Laboratory data

BaF2 (for F) by measurement -> Frenkel pair formation energy 1.9 eV
AgBr (Fm-3m, NaCl structure, for Ag) by measurement -> Frenkel pair formation energy 1.2 eV
AgBr (Fm-3m, NaCl type, for Ag) by measurement -> Frenkel pair formation energy 1.1 eV
BaF2 (Fm-3m, fluorite, approximate, anion Frenkel, for F) by measurement -> Frenkel pair formation energy 1.8 eV
AgBr (for Ag, 448 to 623 K) by measurement -> Frenkel pair formation energy 1.3 eV
AgBr (approximate, extrapolated to 0 K) by measurement -> Frenkel pair formation energy 1.3 eV